Laboratory data

Ti0.867Mn0.133 (for Ti, 1073 to 1773 K) was studied experimentally, and its activation energy of diffusion equals 157 kJ/mol.
UO2.16 (for O, 1073 to 1183 K) was studied experimentally, and its activation energy of diffusion equals 92.1 kJ/mol.
Fe (γ, for Fe) was studied experimentally, and its activation energy of diffusion equals 284.3 kJ/mol.
As measured, Al2O3 (R-3c, sapphire, nominally dry, for O) is found to have an activation energy of diffusion of 615 kJ/mol.
W (for W) was studied experimentally, and its activation energy of diffusion equals 594.55 kJ/mol.
Cr0.111Fe0.259Ni0.630 (polycrystal, for Cr, 1298 to 1548 K) was studied experimentally, and its activation energy of diffusion equals 273.4 kJ/mol.
SiO2 (amorphous, vitreous silica, molecular diffusion, D = D'T exp(-Q/RT), for He) was studied experimentally, and its activation energy of diffusion equals 20 kJ/mol.
Fe0.851Ni0.149 (polycrystal, for Ni, 1258 to 1578 K) was studied experimentally, and its activation energy of diffusion equals 289.4 kJ/mol.
As measured, Mg (hexagonal, for Mg, along c) is found to have an activation energy of diffusion of 139 kJ/mol.
As measured, Be (for Ag, along c, 929 to 1170 K) is found to have an activation energy of diffusion of 165 kJ/mol.
As measured, Ti (beta, second of two exponential terms, for Fe, 1193 to 1923 K) is found to have an activation energy of diffusion of 230 kJ/mol.
U (γ, for La, 1123 to 1363 K) was studied experimentally, and its activation energy of diffusion equals 233.2 kJ/mol.
As measured, Si (for Si) is found to have an activation energy of diffusion of 460.3 kJ/mol.
As measured, Ni0.53Sb0.47 (γ, for Sb, along c, 1150 to 1373 K) is found to have an activation energy of diffusion of 284 kJ/mol.
Ti (β, for H, 1160 to 1490 K) was studied experimentally, and its activation energy of diffusion equals 31.58 kJ/mol.
ZnO (for Zn, 1073 to 1603 K) was studied experimentally, and its activation energy of diffusion equals 309.8 kJ/mol.
As measured, Fe0.68Ni0.32 (intrinsic (partial) diffusion coefficient, 31-33 at.% Ni, for Ni, 1403 to 1629 K) is found to have an activation energy of diffusion of 303.5 kJ/mol.
As measured, Sn (for Hg, along [110], 450 to 500 K) is found to have an activation energy of diffusion of 112 kJ/mol.
C (pyrocarbon, columnar pyrocarbon, for C, along a, 2667 to 3175 K) was studied experimentally, and its activation energy of diffusion equals 657 kJ/mol.
Mg (for In, along c, 747 to 906 K) was studied experimentally, and its activation energy of diffusion equals 143 kJ/mol.
FeO (wustite, nonstoichiometric, H2O/H2 pressure ratio 2.4, for O, 973 to 1423 K) was studied experimentally, and its activation energy of diffusion equals 225.8 kJ/mol.
As measured, Ag (for Te, 650 to 1169 K) is found to have an activation energy of diffusion of 155 kJ/mol.
As measured, Li (divacancy term of two-exponential fit, for Li) is found to have an activation energy of diffusion of 67 kJ/mol.
Ni (polycrystal, for Fe, 1298 to 1548 K) was studied experimentally, and its activation energy of diffusion equals 293.3 kJ/mol.
As measured, Al (for Zn, 688 to 928 K) is found to have an activation energy of diffusion of 117.9 kJ/mol.
Mo (Im-3m, bcc, for C) was studied experimentally, and its activation energy of diffusion equals 161 kJ/mol.
Au0.717Cu0.283 (interdiffusion, for Cu, 659 to 827 K) was studied experimentally, and its activation energy of diffusion equals 153.5 kJ/mol.
Al (polycrystal, for Al, 603 to 733 K) was studied experimentally, and its activation energy of diffusion equals 127.7 kJ/mol.
As measured, Fe (δ, for Fe, 1678 to 1788 K) is found to have an activation energy of diffusion of 258.3 kJ/mol.
As measured, Fe (α, low hydrogen concentration, for D) is found to have an activation energy of diffusion of 5 kJ/mol.
Ti (for Fe, 1273 to 1473 K) was studied experimentally, and its activation energy of diffusion equals 131 kJ/mol.
As measured, NiO (for Cr, 1465 to 1915 K) is found to have an activation energy of diffusion of 282.2 kJ/mol.